Experiment gives HoRhIn5 a Néel temperature of 15.8 K. Experiment gives La1.90Sr0.10CuO4 (approximate onset of static incommensurate magnetic order) a Néel temperature of 15 K. Experiments find that Cr3Se4 (monoclinic) has a Néel temperature of 82 K. Experiments find that CsCuCl3 has a Néel temperature of 10.7 K. Experiments find that La1.90Sr0.10Cu0.99Mn0.01O4 (approximate onset of static incommensurate magnetic order) has a Néel temperature of 45 K. Experiments find that Nd0.5Sr0.5MnO3 (perovskite, charge-ordered CE-type phase, on cooling from ferromagnetic state) has a Néel temperature of 150 K. Experiments find that Dy2O2SO4 (powder) has a Néel temperature of 8.2 K. Experiment gives (NH4)2CuCl4 a Néel temperature of 11.2 K.